formula, source, activation energy of ionic conduction [eV]
"Zr0.91Y0.18O2.09 (fluorite, 9 mol% Y2O3 in ZrO2, for O)", measured, 0.8
"Ce0.95Y0.1O2.05 (from slope of ionic conductivity times T versus 1/T, for O)", measured, 0.76
Ce0.95Y0.05O1.975 (for O), measured, 0.76
"La0.99Ca0.01F2.99 (ceramic, LaF3 type solid solution, for F, 425 to 576 K)", measured, 0.4
"Li2SO4 (polycrystal, 848 to 1073 K)", measured, 0.36
"LiCl (for Li, 753 to 843 K)", measured, 1.47
H5Sb5P2O20(H2O)7 (for H), measured, 0.4
"NH4PF6 (powder, 293 to 433 K)", measured, 1.03